[experimental] Ca: melting point = 1113 K